Reported measurements

By experiment, one obtains for Ga3Tb (P63/mmc, α, Ni3Sn type) a unit cell of a = 6.28 Å, c = 4.51 Å. Measurements on CuGa3Se5 (film) yield a unit cell of a = 5.49 Å, c = 10.89 Å.